Mg2SiO4 (β, isothermal, 300 K) by measurement -> bulk modulus 173 GPa
Li2O (Fm-3m, anti-fluorite) by measurement -> bulk modulus 90 GPa
Rh (300 K) by measurement -> bulk modulus 270 GPa
LiTaO3 (constant E, Reuss value from measured single-crystal elastic constants, 298 K) by measurement -> bulk modulus 126 GPa
CaCO3 (adiabatic) by measurement -> bulk modulus 75 GPa
MgO by measurement -> bulk modulus 169 GPa
PbMoO4 by measurement -> bulk modulus 64 GPa
AlAs by measurement -> bulk modulus 77 GPa
Mg2Si2O6 (C2/c, clinoenstatite HP-C2/c, high-pressure phase) by measurement -> bulk modulus 104 GPa
CeAl2 (Fd-3m, powder, C15 Laves, Murnaghan fit below 15 GPa, helium medium, 298 K) by measurement -> bulk modulus 62 GPa
AlB2 by measurement -> bulk modulus 170 GPa
KCl0.205Br0.795 (adiabatic, 298 K) by measurement -> bulk modulus 16 GPa
Ba8Ge43 by measurement -> bulk modulus 53 GPa
Ti2AlN (hexagonal H phase) by measurement -> bulk modulus 169 GPa
Fe3C (Pnma, cementite, orthorhombic, from 0-30 GPa compression fit, 300 K) by measurement -> bulk modulus 174 GPa
ZnF2 by measurement -> bulk modulus 105 GPa